Measured properties

| formula | unit cell, measured |
|---|---|
| NaWO3 (perovskite, cubic or pseudocubic cell) | a = 3.86 Å |
| Cu2SrSiS4 (trigonal) | a = 6.07 Å |
| Ga5Ni8Zn36 (P-43m, cubic) | a = 8.85 Å |
| LaAlO3 (trigonal perovskite) | a = 5.36 Å, c = 13.12 Å |
| SmNiO3 (perovskite, mean pseudocubic parameter, unstrained, 298 K) | a = 3.8 Å |
| BNi2 (I4/mcm, C16) | a = 4.99 Å, c = 4.25 Å |
| (PbS)1.12VS2 (monoclinic misfit layer, VS2 sublattice) | a = 5.73 Å |
| Lu3Fe5O12 (Ia-3d, garnet) | a = 12.25 Å |
| Cu2FeGeS4 (I-42m, briartite, stannite type) | a = 5.33 Å, c = 10.53 Å |
| NaBi3O4I2 (LiBi3O4Cl2 type) | a = 4 Å, c = 13.34 Å |
| SiO2 (α-quartz) | a = 4.9 Å, c = 5.39 Å |
| IrSb3 (Im-3, skutterudite, 298 K) | a = 9.25 Å |
| RbBr (293 K) | a = 6.89 Å |
| Co10Cu90 (single-phase glass-coated microwire) | a = 3.6 Å |
| Ca(H2PO4)2(H2O) (triclinic) | c = 6.46 Å |
| Na4Ca4Si6O18 (R-3m, high-temperature, hexagonal cell, 773 K) | a = 10.56 Å, c = 13.2 Å |